Al2Se3 is characterized by an energy gap of 3.1 eV.

Al2SiO5 is known to have an energy gap of 9.4 eV.

AlF3 has an energy gap of approximately 11.0 eV.

MoAl3 is metallic, so its energy gap is 0 eV.

CePd2Al3 is a metal, with no energy gap.

The accepted value for the energy gap of Y3Al5O12 is 6.5 eV.